Fe2SiO4 (300 K) by measurement -> elastic constant C55 46.7 GPa